It takes approximately 2.49 eV to lift an electron across the energy gap of Cs₂CdGe₃Se₈.

Li₄CdSn₂S₇ has a 2.59 eV energy gap.